Values from experiment

LiF (for Li, 850 to 1000 K) by measurement -> activation energy of diffusion 192 kJ/mol